Values from experiment

Q: What heat capacity has been measured for Al2O3 (δ, 298.15 K)?
A: 81.36 J/(mol K).

Q: What heat capacity has been measured for Te (298 K)?
A: 25.09 J/(mol K).

Q: What heat capacity has been measured for CaSO4 (anhydrite, 298 K)?
A: 97.65 J/(mol K).

Task: give the experimental result for Al2Si4O10(OH)2 (pyrophyllite, 298 K).
Answer: heat capacity 294.34 J/(mol K)

Task: give the experimental result for CaCO3 (R-3c, calcite, 298 K).
Answer: heat capacity 85 J/(mol K)

Task: give the experimental result for Fe (Im-3m, α, 298.15 K).
Answer: heat capacity 24.98 J/(mol K)

Q: What heat capacity has been measured for Cr (298 K)?
A: 23.39 J/(mol K).

Task: give the experimental result for K3PO4 (298.15 K).
Answer: heat capacity 164.85 J/(mol K)

Task: give the experimental result for Au (mean over 32-212 F, 273 to 373 K).
Answer: heat capacity 25.5 J/(mol K)

Task: give the experimental result for SrI2 (298 K).
Answer: heat capacity 81.6 J/(mol K)

Task: give the experimental result for CaCO3 (mean over range, 273 to 373 K).
Answer: heat capacity 88 J/(mol K)

Task: give the experimental result for CaSO4(H2O)2 (gypsum, compressed).
Answer: heat capacity 187 J/(mol K)

Task: give the experimental result for As (α-metallic).
Answer: heat capacity 24.6 J/(mol K)

Task: give the experimental result for Y (hexagonal, 298 K).
Answer: heat capacity 26.4 J/(mol K)

Task: give the experimental result for KO2 (298 K).
Answer: heat capacity 77.53 J/(mol K)

Q: What heat capacity has been measured for K2S (298 K)?
A: 75 J/(mol K).

Task: give the experimental result for Au (293 K).
Answer: heat capacity 25 J/(mol K)

Task: give the experimental result for V (273 to 373 K).
Answer: heat capacity 25.5 J/(mol K)

Q: What heat capacity has been measured for Ba?
A: 27 J/(mol K).

Task: give the experimental result for K2Cr2O7 (298 K).
Answer: heat capacity 219.24 J/(mol K)

Task: give the experimental result for K2SO4 (298.15 K).
Answer: heat capacity 131.19 J/(mol K)

Task: give the experimental result for B (β, 298.15 K).
Answer: heat capacity 11.1 J/(mol K)

Q: What heat capacity has been measured for CaBr2 (298 K)?
A: 72.59 J/(mol K).

Q: What heat capacity has been measured for Al2O3 (ceramic, 99.8% Al2O3, 0.2% MgO, 96% dense, 293 K)?
A: 81 J/(mol K).